Reported measurements

Experiments find that TlInSe1.9S0.1 (TlSe type, indirect gap, optical absorption) has a pressure slope of the gap of -145 meV/GPa.
Experiment gives C (Fd-3m, diamond, indirect gap, synthetic type IIa, approximate, corrected for phonon shift, optical absorption) a pressure slope of the gap of 6 meV/GPa.
Experiments find that Cd0.75Mn0.25Se (P63mc, wurtzite, linear coefficient at zero pressure of quadratic fit, 0-2 GPa, absorption edge in DAC, 298 K) has a pressure slope of the gap of 44 meV/GPa.
Experiments find that CoI2 (charge-transfer gap, linear fit under pressure, near-IR absorption edge, 298 K) has a pressure slope of the gap of -82 meV/GPa.
Experiments find that Si (Fd-3m, diamond, 290 K) has a pressure slope of the gap of -14 meV/GPa.
Experiment gives Sb2S3 a pressure slope of the gap of -70 meV/GPa.
Experiments find that InN (P63mc, wurtzite) has a pressure slope of the gap of 30 meV/GPa.
Experiments find that InSb has a pressure slope of the gap of 150 meV/GPa.